Measured properties

Fe4N (P-43m, cubic, 298 K) was studied experimentally, and its formation enthalpy equals -11 kJ/mol.
As measured, FeSO4(NH3)3 (298 K) is found to have a formation enthalpy of -1290 kJ/mol.
As measured, Ca2Si3O8(H2O)2.5 (gyrolite, 298 K) is found to have a formation enthalpy of -4910 kJ/mol.
As measured, CeN (298 K) is found to have a formation enthalpy of -331 kJ/mol.
As measured, RbF (298 K) is found to have a formation enthalpy of -553 kJ/mol.
As measured, ZnI2 (298 K) is found to have a formation enthalpy of -208 kJ/mol.
Cs2U4O12 (298.15 K) was studied experimentally, and its formation enthalpy equals -5570 kJ/mol.
AuCl (298 K) was studied experimentally, and its formation enthalpy equals -38 kJ/mol.
As measured, Na3RhCl6 is found to have a formation enthalpy of -1560 kJ/mol.
Fe3C (Pnma, cementite, 298 K) was studied experimentally, and its formation enthalpy equals 23 kJ/mol.
Ni2Si (Pnma, anti-PbCl2 type, low-temperature form, 298 K) was studied experimentally, and its formation enthalpy equals -132 kJ/mol.
LaF3 (hexagonal, 298 K) was studied experimentally, and its formation enthalpy equals -1730 kJ/mol.
As measured, NaClO3 (298 K) is found to have a formation enthalpy of -367 kJ/mol.
As measured, SiC (F-43m, beta (3C, zincblende), 298.15 K) is found to have a formation enthalpy of -73 kJ/mol.
Li2O2 (298 K) was studied experimentally, and its formation enthalpy equals -633 kJ/mol.
As measured, K3Sb is found to have a formation enthalpy of -188 kJ/mol.
Ca2Mg4Al2Si7O22(OH)2 (C2/m, hornblende, 298 K) was studied experimentally, and its formation enthalpy equals -12400 kJ/mol.
Pd5B2 (C2/c, Mn5C2 type) was studied experimentally, and its formation enthalpy equals -179 kJ/mol.
Mg0.17UO2.95 (α, hexagonal, isomorphous with α-UO2.95, 298.15 K) was studied experimentally, and its formation enthalpy equals -1290 kJ/mol.
As measured, NH4NO3 (solid, 298.15 K) is found to have a formation enthalpy of -365 kJ/mol.
Dy2O3 (cubic, 298 K) was studied experimentally, and its formation enthalpy equals -1860 kJ/mol.
As measured, NiO (298 K) is found to have a formation enthalpy of -245 kJ/mol.
As measured, CaAl2Si2O8(H2O)2 (lawsonite) is found to have a formation enthalpy of -4860 kJ/mol.
Nb2C (α, orthorhombic) was studied experimentally, and its formation enthalpy equals -192 kJ/mol.
HfC (cubic, 298 K) was studied experimentally, and its formation enthalpy equals -219 kJ/mol.
PbCrO4 (298 K) was studied experimentally, and its formation enthalpy equals -900 kJ/mol.
As measured, Mg2Hg (298 K) is found to have a formation enthalpy of -80 kJ/mol.
As measured, MnSO4 (298 K) is found to have a formation enthalpy of -1060 kJ/mol.
As measured, As2Te3 (monoclinic, 298.15 K) is found to have a formation enthalpy of -38 kJ/mol.
RbI (Fm-3m, NaCl type, 298 K) was studied experimentally, and its formation enthalpy equals -330 kJ/mol.
LiAlO2 (P41212, γ, 298.15 K) was studied experimentally, and its formation enthalpy equals -1190 kJ/mol.
RbH2PO4 (298 K) was studied experimentally, and its formation enthalpy equals -1570 kJ/mol.